| compound | diffusion prefactor D0 [cm²/s], measured |
|---|---|
| Zr0.9804Nb0.0196 (for Zr, 1173 to 1473 K) | 0.00015 |
| Ag2S (powder, β, for Ag, 298 to 343 K) | 0.0093 |
| Ag (volume diffusion, for Ag) | 0.99 |
| Nb (bcc, dilute limit, highest of three temperature ranges, for H) | 0.001 |